Values from experiment

composition	magnetic order (experimental)
AlCMn3 (cubic perovskite)	ferromagnetic
FeMoO4 (high-pressure modification (triclinically distorted NiWO4 type))	antiferromagnetic
YbFeO3 (Pnma, orthorhombic perovskite, Fe sublattice, canted with weak ferromagnetism)	antiferromagnetic
FeGe (P6/mmm, CoSn type (B35), tentative attribution)	antiferromagnetic
Mn0.9Ni0.9Ge (P63/mmc, Ni2In type)	ferromagnetic
UN (Type I)	antiferromagnetic
Gd2Ti2O7 (pyrochlore)	antiferromagnetic
CoCl2 (metamagnet)	antiferromagnetic
FeCl2 (metamagnet, low field below Neel temperature)	antiferromagnetic
Mn3B2O6 (Pnnm, orthorhombic)	antiferromagnetic
NaVSe2 (type II)	antiferromagnetic
Fe2O3 (haematite, 298 K)	antiferromagnetic